BaThO3 (distorted perovskite) by measurement -> unit cell a = 6.34 Å, b = 6.38 Å, c = 8.99 Å